{"formula": "Ti (P63/mmc, hexagonal)", "source": "lab-measured", "unit cell": "a = 2.95 Å, c = 4.686 Å"}